Reported measurements

FeF2 (body-centred tetragonal magnetic ion lattice) by measurement -> magnetic order antiferromagnetic
HoPt2Si2 (P4/nmm, CaBe2Ge2 type) by measurement -> magnetic order ferromagnetic
GdSb (NaCl type) by measurement -> magnetic order antiferromagnetic
Y2.75Ce0.25Fe4.75Co0.25O12 (film, garnet, 298 K) by measurement -> magnetic order ferrimagnetic
Er2ZrS5 (powder) by measurement -> magnetic order antiferromagnetic
Mn3Sn (hexagonal, noncollinear) by measurement -> magnetic order antiferromagnetic
Sr2Zn2Fe12O22 (Y-type hexaferrite) by measurement -> magnetic order antiferromagnetic
Fe7Se8 (vacancy-ordered 3c or 4c superstructure) by measurement -> magnetic order ferrimagnetic
DyTiO3 (perovskite, at low temperature; ferromagnetic below Curie temperature) by measurement -> magnetic order ferrimagnetic
PrB6 by measurement -> magnetic order antiferromagnetic
ErRh4B4 (tetragonal) by measurement -> magnetic order ferromagnetic
NaFeAs (Cmme, orthorhombic, collinear) by measurement -> magnetic order antiferromagnetic